Experimental results

- Na3Li3Al2F12 (Ia-3d, cryolithionite, garnet type, calculated from X-ray cell): density (experimental) 2.772 g/cm³
- Sn3P4S13 (orthorhombic, calculated from lattice parameters): density (experimental) 3.24 g/cm³
- Pt (given as relative density): density (experimental) 21.45 g/cm³
- SiO2 (P41212, α-cristobalite, 296 K): density (experimental) 2.331 g/cm³
- S (293.15 K): density (experimental) 2.067 g/cm³
- Cu2MgSiSe4 (orthorhombic, calculated from X-ray cell): density (experimental) 4.676 g/cm³
- Cs3Bi: density (experimental) 5 g/cm³
- MgAlBO4 (sinhalite, specific gravity): density (experimental) 3.48 g/cm³
- YB6 (Pm-3m, CaB6 type, prepared by fused salt electrolysis, 288 K): density (experimental) 3.72 g/cm³
- CsIO3 (Pm-3m, cubic): density (experimental) 4.85 g/cm³
- H2O (ice): density (experimental) 0.911 g/cm³
- Zn (specific gravity relative to water at 4 C): density (experimental) 7.14 g/cm³